Experimental results

compound	heat capacity (measured) [J/(mol K)]
AsS (α, realgar, 298.15 K)	47
MnWO4 (P2/c, hübnerite, 298.15 K)	124.3
TiB2 (ceramic, hexagonal, 300 K)	43.8
SiC (sample density 3146 kg/m3, 300 K)	27
C (diamond, 298 K)	5.99
NiS (mean over 0-100 C, 273 to 373 K)	48.64
C (Fd-3m, diamond, 298 K)	6.07
ZrO2 (α, 298.15 K)	56.15
CaF2 (298.15 K)	71.13
Ag (mean over temperature range, 273 to 373 K)	25.6
Be3Al2Si6O18 (beryl, mean over range, transparent, 285 to 373 K)	464.6
Cd (γ, 298.15 K)	26
KTcO4 (298 K)	123.3
Nb (bcc, 293 K)	24.9
ZrH2 (295.39 K)	30.69
Au (Fm-3m, fcc, 298 K)	25.37
Na5P3O10	327.02
Cr (bcc, 293 K)	23.91
NbN (298 K)	43.35
H2O (ice)	37.6
Pt (moderate temperatures, up to 400 F)	24
BeO	26.16
Fe4N (P-43m, cubic, 298 K)	122.6
Pd (Fm-3m, fcc, 298 K)	26.1